Measured properties

In3Yb (400 K) was studied experimentally, and its linear thermal expansion coefficient equals 30 10⁻⁶/K.